Laboratory data

## Ni (fcc, 773 K)
Measured results
thermal conductivity: 61.9 W/(m K)

## TiO2 (ceramic, corrected to zero porosity, 673 K)
Measured results
thermal conductivity: 3.91 W/(m K)

## Y3Al5O12 (Ia-3d, garnet, undoped, 298 K)
Measured results
thermal conductivity: 10.1 W/(m K)

## Gd2Zr2O7 (lattice part, 298 K)
Measured results
thermal conductivity: 2.2 W/(m K)

## TiC (Fm-3m, NaCl type)
Measured results
thermal conductivity: 21 W/(m K)

## SiC (ceramic, hot-pressed, standard grade, approximate, 298 K)
Measured results
thermal conductivity: 100 W/(m K)

## Rb (high purity, 100 K)
Measured results
thermal conductivity: 61 W/(m K)

## C (pyrolytic carbon, in the basal plane, 293 K)
Measured results
thermal conductivity: 300 W/(m K)

## La0.1Co4Sb12 (2.3e+20 carriers per cm³, filled skutterudite, nominal filling, 4.9% void occupancy found)
Measured results
thermal conductivity: 4.02 W/(m K)

## Si0.75Ge0.25 (amorphous, film, sputtered, cross-plane)
Measured results
thermal conductivity: 0.76 W/(m K)